Laboratory data

formula, source, magnetic order
TmB2C2, lab-measured, antiferromagnetic
HoOs2Si2, lab-measured, antiferromagnetic
Ba3LiIr2O9 (hexagonal perovskite), lab-measured, antiferromagnetic
TbSb (type-II antiferromagnet), lab-measured, antiferromagnetic
"Rh1.6Ni0.4MnSn (Fm-3m, L2_1 Heusler)", lab-measured, ferromagnetic
RbMnF3 (cubic), lab-measured, antiferromagnetic
Ni3In0.95C (antiperovskite), lab-measured, ferromagnetic
"FeF3 (distorted ReO3 type, G type)", lab-measured, antiferromagnetic
YBa2Cu3O6 (Cu(2) sublattice), lab-measured, antiferromagnetic
FeRh (77 K), lab-measured, antiferromagnetic
"BaFe2As2 (I4/mmm, ThCr2Si2 type, spin density wave)", lab-measured, antiferromagnetic
Ni (bulk), lab-measured, ferromagnetic
"GdCuSi (P6/mmm, AlB2 type)", lab-measured, ferromagnetic
"Nd0.5Sr0.5MnO3 (charge-ordered, below 155 K; ferromagnetic between 155 and 250 K)", lab-measured, antiferromagnetic
"Er (P63/mmc, hcp, helical, net moment along c, below 19 K)", lab-measured, ferromagnetic
CeIrSi3 (BaNiSn3 type), lab-measured, antiferromagnetic
"Fe2O3 (R-3c, hematite, below Morin transition near 260 K; weakly ferromagnetic (canted) above)", lab-measured, antiferromagnetic
BaFeO3 (perovskite), lab-measured, ferromagnetic
Ba0.67CuO2, lab-measured, antiferromagnetic
Nb2Mn4O9, lab-measured, antiferromagnetic
Mn4N0.75C0.25 (fcc), lab-measured, ferrimagnetic
"La0.7Sr0.3MnO3 (film, 3 nm epitaxial film on SrTiO3 (001))", lab-measured, ferromagnetic
CrN (type IV fcc spin arrangement), lab-measured, antiferromagnetic
KMnF3, lab-measured, antiferromagnetic